Experiment gives RbI (Fm-3m, rocksalt) a melting point of 911 K.

Experiment gives CuCN a melting point of 747.15 K.

Experiments find that Mn2SiO4 (solid-liquid boundary of heat capacity table) has a melting point of 1618 K.

Experiment gives Ag4P2O7 (observed in Czochralski growth study) a melting point of 843 K.